Values from experiment

PrTiO3 (perovskite) by measurement -> Néel temperature 120 K
Gd2ClC by measurement -> Néel temperature 32 K